| formula | vacancy migration energy [eV], measured |
|---|---|
| TlBr (Pm-3m, CsCl type, approximate, for Br) | 0.25 |
| KCl (from doped material, for K) | 0.74 |